Reported measurements

Measurements on CaZn2Si2O7(H2O) (Ama2, at 589 nm, junitoite, greatest principal value) yield a refractive index of 1.672. Measurements on SiC (at 413.3 nm, hexagonal, 298 K) yield a refractive index of 2.75. By experiment, one obtains for CaB2Si2O8 (at 589 nm, danburite, greatest principal value) a refractive index of 1.64. Measurements on GaN (P63mc, at 632 nm, wurtzite) yield a refractive index of 2.37. Measurements on MgAl2O4 (spinel, infrared material) yield a refractive index of 1.6. By experiment, one obtains for BeAl2O4 (at 589 nm, chrysoberyl, synthetic alexandrite, greatest principal value) a refractive index of 1.757. By experiment, one obtains for SiO2 (amorphous, at 120977 nm) a refractive index of 1.9665. By experiment, one obtains for Si (Fd-3m, at 11040 nm, diamond, 299 K) a refractive index of 3.4176. Measurements on LiF (at 83.21 nm) yield a refractive index of 1.12. Measurements on CaAl2Si2O8 (at 589 nm, anorthite, middle principal value) yield a refractive index of 1.581. Measurements on Y3Al5O12 (at 589 nm, garnet, Nd-doped) yield a refractive index of 1.836. By experiment, one obtains for ThO2 (film, at 400 nm, 71.3 nm film, graded-index model with dispersion formula) a refractive index of 1.814. By experiment, one obtains for KAlSi3O8 (at 643 nm, sanidine, middle principal value) a refractive index of 1.5228. By experiment, one obtains for TiO2 (I41/amd, at 589 nm, anatase, single listed index) a refractive index of 2.6. Measurements on Mn3Al2(SiO4)3 (at 535 nm, spessartine, natural mineral) yield a refractive index of 1.8158. By experiment, one obtains for KAlSi3O8 (at 589 nm, microcline, greatest principal value) a refractive index of 1.528. By experiment, one obtains for FeCr2O4 (at 589 nm, chromite) a refractive index of 2.16. By experiment, one obtains for KAlSi3O8 (P-1, at 589 nm, microcline, least principal value) a refractive index of 1.522. Measurements on Cs4BiCl7 (at 589 nm, least principal value) yield a refractive index of 1.681. By experiment, one obtains for InP (at 1060 nm, cubic (-43m)) a refractive index of 3.29. By experiment, one obtains for MgGa2O4 (at 300 nm, spinel) a refractive index of 2. By experiment, one obtains for Y3Al5O12 (at 633 nm) a refractive index of 1.83. By experiment, one obtains for CaF2 (polycrystal, pressed powder, visible to 10 um window range) a refractive index of 1.4. By experiment, one obtains for GaP (at 2500 nm) a refractive index of 3.028. Measurements on LiF (film, visible) yield a refractive index of 1.36. By experiment, one obtains for Bi12GeO20 (at 632.8 nm, sillenite) a refractive index of 2.5476. Measurements on Ca5(PO4)3F (P63/m, at 589 nm, fluorapatite, natural Durango crystal, minor Na, rare-earth, Cl; sodium light presumed, along c) yield a refractive index of 1.6326. By experiment, one obtains for RbH2PO4 (at 300 nm, in the basal plane) a refractive index of 1.5434. By experiment, one obtains for Al(NO3)3(H2O)9 (at 589 nm, single value) a refractive index of 1.54. By experiment, one obtains for MnSO4(H2O)4 (at 589 nm, middle principal value) a refractive index of 1.519. By experiment, one obtains for Al2O3 (average index, visible light) a refractive index of 1.76. Measurements on Al(OH)Si2O5(H2O)2 (at 589 nm, least principal value) yield a refractive index of 1.559.